{"formula": "Nd2S3 (at 1 kHz)", "source": "lab-measured", "static permittivity": 16}
{"formula": "Ba4(Nd0.85Bi0.15)9.33Ti18O54 (ceramic, microwave frequency, sintered at 1380 C)", "source": "lab-measured", "static permittivity": 93.7}
{"formula": "LiNbO3 (along c)", "source": "lab-measured", "static permittivity": 28.7}
{"formula": "Ta2O5 (film, electrolytic capacitor dielectric)", "source": "lab-measured", "static permittivity": 25}